Laboratory data

Experiments find that LiMnPO4 has a Néel temperature of 34.85 K.